compound	piezoelectric coefficient d24 (experimental) [pC/N]
KB5O8(H2O)4	1.7